Experimental results

## Pd2Al0.5P0.5 (hexagonal)
Lab-measured results
unit cell: a = 6.63 Å, c = 3.35 Å

## Co11.5Mn11.5B6 (Fm-3m, Cr23C6 type (tau))
Lab-measured results
unit cell: a = 10.64 Å

## Si5.347Al0.653O0.653N7.347 (ceramic, β-SiAlON, phase in hot-pressed SiAlON/BAS ceramic, z from source)
Lab-measured results
unit cell: a = 7.62 Å, c = 2.92 Å

## XeO3 (orthorhombic)
Lab-measured results
unit cell: a = 6.16 Å, b = 8.12 Å, c = 5.23 Å